| composition | heat capacity [J/(mol K)], lab-measured |
|---|---|
| Rh (fcc, 298 K) | 24.7 |
| Mn (alpha, 298.15 K) | 26.299 |